| compound | saturation moment per atom [μB], experimental |
|---|---|
| Ti0.99Co0.01O2 (powder, rutile, solid state reaction) | 0.00583 |
| ErAl2 (along [111]) | 2.6 |
| UGaCo (P-62m, Fe2P type, spontaneous magnetization, easy axis, along c, 4.2 K) | 0.187 |
| Fe80B20 (amorphous, total moment divided by Fe atoms, 4.2 K) | 1.61 |
| Nd3Co12NiB2 | 1.09 |
| Er3Fe5O12 (Ia-3d, garnet, 0 K) | 0.51 |
| Pd0.9667Ni0.0333 | 0.054 |
| Fe4N (γ') | 1.8 |
| TbCo3B2 (at 15 T, 4.2 K) | 0.898 |
| Y4Co3 (crystalline compound, 4.2 K) | 0.013 |
| FeGe (P213, film, B20, field-saturated helimagnet, sputtered film on MgO(001), 20 K) | 0.385 |
| Co2Cr0.6Fe0.4Al (Fm-3m, polycrystal, L2_1) | 0.912 |